Indium monosulfide exhibits a band gap of 1.9 eV. Consider Cu₂Sn₃S₇, which has a band gap of 0.93 eV.